Laboratory data

## GaAs (doped n-type, majority carriers, 298 K)
Lab-measured results
electron mobility: 4000 cm²/(V s)